Laboratory data

By experiment, one obtains for Pr2.4Ir1.6O7 (Fd-3m, polycrystal, pyrochlore, off-stoichiometric Pr(2+x)Ir(2-x)O(7+delta), x = 0.4(3), delta undetermined; fit above 100 K with constant term, for Pr) an effective paramagnetic moment of 3 μB.

By experiment, one obtains for GdNi2Ge2 (for Gd) an effective paramagnetic moment of 8.6 μB.

By experiment, one obtains for ReF6 (from Curie term after subtracting temperature-independent susceptibility, 14-296 K, for Re) an effective paramagnetic moment of 0.25 μB.

Measurements on YbRh2Zn20 (Fd-3m, CeCr2Al20 type, approximate, high-temperature, for Yb) yield an effective paramagnetic moment of 4.5 μB.

By experiment, one obtains for PrPdSb (P63/mmc, CaIn2 type, for Pr) an effective paramagnetic moment of 3.6 μB.

By experiment, one obtains for Ba3(CoF6)2 (Curie-Weiss, for Co) an effective paramagnetic moment of 5.3 μB.

Measurements on Pr0.6Nd0.4Al2 (average over both rare earths) yield an effective paramagnetic moment of 3.5 μB.

By experiment, one obtains for CrCl2 (distorted rutile, orthorhombic, for Cr) an effective paramagnetic moment of 5.1 μB.

Measurements on HoNi2P2 (for Ho) yield an effective paramagnetic moment of 10 μB.

Measurements on PuC (Fm-3m, NaCl type, for Pu) yield an effective paramagnetic moment of 2.4 μB.

Measurements on UGaRu (P-62m, Fe2P type, modified Curie-Weiss fit, theta -455 K, for U) yield an effective paramagnetic moment of 3 μB.

Measurements on SmFe4P12 (filled skutterudite, modified Curie-Weiss fit with constant van Vleck term, for Sm) yield an effective paramagnetic moment of 0.79 μB.